Values from experiment

- CeFCO3 (bastnaesite): density (lab-measured) 4.9 g/cm³
- Fe4As5O13 (schneiderhöhnite): density (lab-measured) 4.3 g/cm³
- NH4Cl (salammoniac): density (lab-measured) 1.5 g/cm³
- Ba2Cr4GeSe10 (triclinic, X-ray density): density (lab-measured) 5.456 g/cm³